Experimental results

Task: give the experimental result for CrUO4 (orthorhombic).
Answer: unit cell a = 4.868 Å, b = 5.048 Å, c = 11.785 Å